compound & method & superconducting temperature [K] \\
\hline
Ti0.75Zr0.25 (P63/mmc, α (hcp)) & experiment & 1.2 \\
Pd2YSn & experiment & 4.9 \\
La & experiment & 4.9 \\
Ta0.335Nb0.335Hf0.11Zr0.11Ti0.11 (bcc, zero resistance, ambient pressure) & experiment & 7.7 \\
Tl2Ba2Ca2Cu3O10 (Tl-2223, diamagnetic onset in 0.5 G field along c) & experiment & 118 \\
Os (hexagonal) & experiment & 0.65 \\
LaFePO (undoped, approximate) & experiment & 4 \\
LiTi2O4 & experiment & 12 \\
HgBa2Ca2Cu3O8.30 (ceramic, Hg-1223, tetragonal, sintered in air, Hg-1223 dominant phase) & experiment & 118 \\
La1.85Ba0.15CuO4 (approximate; oxygen deficient) & experiment & 35 \\
Zn (P63/mmc, hcp) & experiment & 0.82 \\
ZrB (face-centered cubic) & experiment & 3.3 \\
B2LuOs3 (hP6 (CaCu5)) & experiment & 4.6 \\
TlBa2CaCu2O7 (approximate value) & experiment & 100 \\
YBa2Cu3O7 (film, zero resistance, thermal CVD film grown at 700 C) & experiment & 83 \\
V3Si (A15) & experiment & 17 \\
Al (fcc) & experiment & 1.2 \\
PtV2.5 (Pm-3n, A15) & experiment & 1.4 \\
(Tl0.5Pb0.5)Sr2Ca2Cu3O9 (Tl-1223) & experiment & 118 \\
BaFe2(As0.75P0.25)2 (underdoped) & experiment & 20 \\
Zr & experiment & 0.54 \\
SmFeAsO0.9F0.1 & experiment & 58 \\
YBa2Cu2.9Zn0.1O7 (onset; nominal O7) & experiment & 59 \\
Nb3Sb & experiment & 0.2 \\